- NaCl (800 K): Grüneisen parameter (measured) 1.7591
- Cu (thermodynamic definition, ambient conditions): Grüneisen parameter (measured) 2.02
- Th (from cV/beta extrapolated to 0 K): Grüneisen parameter (measured) 1.3
- Ne (solid): Grüneisen parameter (measured) 2.51
- NiFe2O4: Grüneisen parameter (measured) 1.24
- KCl (high-temperature plateau, approximate, not corrected to fixed volume): Grüneisen parameter (measured) 1.46
- KF: Grüneisen parameter (measured) 1.5
- Sb (thermodynamic): Grüneisen parameter (measured) 1.18
- BaO (Fm-3m, rock salt, thermodynamic, from expansion, bulk modulus and heat capacity, 298 K): Grüneisen parameter (measured) 1.32
- Ga (orthorhombic, approximate, 293 K): Grüneisen parameter (measured) 1.5
- Al2O3 (α, high-temperature limit): Grüneisen parameter (measured) 1.32
- Ag (298 K): Grüneisen parameter (measured) 2.5